Values from experiment

Mn5Ga6 (273 to 763 K) by measurement -> Curie-Weiss temperature -136 K